Values from experiment

GaAs (electron trap, n-type, for dislocation) | experimental | defect level below the conduction band 0.68 eV
Si (double donor, neutral Te0, substitutional, diffused, for Te) | experimental | defect level below the conduction band 0.2 eV